Nb3Ge2 (polycrystal, interdiffusion, for Ge, 1243 to 1723 K) | experimental | activation energy of diffusion 282 kJ/mol